Experimental results

According to lab measurements, U3O8 (296.92 K) has a heat capacity of 238 J/(mol K).
According to lab measurements, CdSO4(H2O) has a heat capacity of 135 J/(mol K).
According to lab measurements, Cd(NO3)2(H2O)4 (313 K) has a heat capacity of 340 J/(mol K).
In the laboratory, MgZn2 (290 to 373 K) shows a heat capacity of 75 J/(mol K).
According to lab measurements, CaF2 (fluorite, 298 K) has a heat capacity of 69 J/(mol K).
According to lab measurements, As2O5 (298 K) has a heat capacity of 118 J/(mol K).
According to lab measurements, Co(OH)2 (β, 298 K) has a heat capacity of 97 J/(mol K).
According to lab measurements, SiO2 (amorphous, 298 K) has a heat capacity of 44 J/(mol K).
In the laboratory, Pt (Fm-3m, fcc, 298 K) shows a heat capacity of 26 J/(mol K).
In the laboratory, GaSb (cubic, 298 K) shows a heat capacity of 49 J/(mol K).
In the laboratory, Si (high purity, 300 K) shows a heat capacity of 20 J/(mol K).
In the laboratory, Na2O2 (298 K) shows a heat capacity of 89 J/(mol K).
According to lab measurements, MgCO3 (298 K) has a heat capacity of 76 J/(mol K).
In the laboratory, BaO (298 K) shows a heat capacity of 45 J/(mol K).
According to lab measurements, SiC (beta, CVD material, 298 K) has a heat capacity of 29 J/(mol K).
According to lab measurements, KCl (rocksalt) has a heat capacity of 52 J/(mol K).
In the laboratory, Pb (cast, pure, 291 K) shows a heat capacity of 27 J/(mol K).
According to lab measurements, Zr (hexagonal, 293 K) has a heat capacity of 25 J/(mol K).
In the laboratory, BaSO4 (273 K) shows a heat capacity of 109 J/(mol K).
According to lab measurements, As (293 to 373 K) has a heat capacity of 25 J/(mol K).
According to lab measurements, Zr0.82Y0.18O1.91 (298 K) has a heat capacity of 57 J/(mol K).
In the laboratory, Cu2S (298.15 K) shows a heat capacity of 77 J/(mol K).
According to lab measurements, Au has a heat capacity of 26 J/(mol K).
According to lab measurements, V (bcc, 273 to 373 K) has a heat capacity of 24 J/(mol K).
In the laboratory, MgSO4(H2O)1 (282 K) shows a heat capacity of 139 J/(mol K).
According to lab measurements, SiO2 (stishovite, 298 K) has a heat capacity of 43 J/(mol K).
In the laboratory, P (white) shows a heat capacity of 24 J/(mol K).
According to lab measurements, Rh (298 K) has a heat capacity of 25 J/(mol K).
According to lab measurements, MgO has a heat capacity of 41 J/(mol K).
In the laboratory, Sc (α, 298 K) shows a heat capacity of 26 J/(mol K).
In the laboratory, TiN (Fm-3m, rock salt) shows a heat capacity of 36 J/(mol K).
According to lab measurements, TiF4 (298 K) has a heat capacity of 114 J/(mol K).